| formula | elastic constant C44 [GPa], experimental |
|---|---|
| MnO (Fm-3m, rocksalt, 296 K) | 78 |
| Pd (Fm-3m, fcc) | 72 |
| Si (Fd-3m, diamond) | 80 |
| Pd (Fm-3m, fcc, adiabatic, 300 K) | 72 |
| Pd (300 K) | 72 |
| RbGa(SO4)2(H2O)12 (alum) | 8.5 |
| SiO2 (β-SiO2, 873 K) | 36 |
| MnF2 (P42/mnm, rutile, 300 K) | 32 |